In the laboratory, Re0.56Nb0.11Zr0.11Hf0.11Ti0.11 (P63/mmc, hcp, McMillan) shows an electron–phonon coupling constant of 0.57. According to lab measurements, Re (empirical, from tunnelling, Tc and specific heat) has an electron–phonon coupling constant of 0.46.